Values from experiment

GaSb (n-type, highest reported value, with Mg, 300 K) was studied experimentally, and its Schottky barrier for electrons equals 0.3 eV.

SiC (P63mc, 6H, n-type, unannealed contact, with Hf) was studied experimentally, and its Schottky barrier for electrons equals 0.97 eV.